Values from experiment

Researchers measured Pr2Fe17C3 and found that its unit cell is a = 8.79 Å, c = 12.63 Å.